Experiment gives W (initial heat on filament, dissociative, per N2, for N2, 298 K) a heat of adsorption of 385 kJ/mol.

Experiment gives W ((100) face, desorption energy from fit to surface lifetime, for H, 300 K) a heat of adsorption of 268 kJ/mol.

Experiments find that Pt (polycrystal, zero coverage limit, for CO, 298 K) has a heat of adsorption of 201 kJ/mol.

Experiments find that Pt ((211) face, initial heat, low coverage, for C2H2, 300 K) has a heat of adsorption of 270 kJ/mol.

Experiment gives Pd ((100) face, initial heat, low coverage, for H2) a heat of adsorption of 99 kJ/mol.

Experiment gives W (initial heat on filament, dissociative, per N2, for N2, 298 K) a heat of adsorption of 314 kJ/mol.

Experiments find that Fe (for Ar) has a heat of adsorption of 13.7 kJ/mol.

Experiment gives Au (for Cn) a heat of adsorption of 52 kJ/mol.

Experiments find that SiO2 (quartz, hydroxylated surface, very low coverage, for Pb) has a heat of adsorption of 165 kJ/mol.

Experiment gives Mo (chemisorption, for O2) a heat of adsorption of 722.4 kJ/mol.

Experiments find that W ((111) face, for Xe) has a heat of adsorption of 39 kJ/mol.

Experiments find that Nb (polycrystal, low coverage, for O2, 298 K) has a heat of adsorption of 870 kJ/mol.